Values from experiment

Dy2Co7B3 by measurement -> magnetic order ferrimagnetic
DyFeO3 (Pnma, weak ferromagnetism only above reorientation at 30-40 K) by measurement -> magnetic order antiferromagnetic
Fe0.34Pt0.66 by measurement -> magnetic order ferromagnetic
Pr2Ru2O7 (Fd-3m, pyrochlore, Ru sublattice ordering) by measurement -> magnetic order antiferromagnetic